Experimental results

Ni (fcc, 0 K) | lab-measured | elastic constant C11 261.2 GPa
Sr(NO3)2 (293 K) | lab-measured | elastic constant C11 42.55 GPa
FeS2 | lab-measured | elastic constant C11 377 GPa
Mg1.8Fe0.2SiO4 (Fd-3m, ringwoodite, hydrous, about 1 wt% H2O, 298 K) | lab-measured | elastic constant C11 299 GPa
NH4Br (solid, 260 K) | lab-measured | elastic constant C11 34.21 GPa
Rb (140 K) | lab-measured | elastic constant C11 3.06 GPa
SnTe (298 K) | lab-measured | elastic constant C11 109.3 GPa
Pd (300 K) | lab-measured | elastic constant C11 226.1 GPa
Pd | lab-measured | elastic constant C11 227 GPa
Mg2Ca (P63/mmc) | lab-measured | elastic constant C11 61.2 GPa
V (300 K) | lab-measured | elastic constant C11 229 GPa
Ru (P63/mmc, hcp, 300 K) | lab-measured | elastic constant C11 563 GPa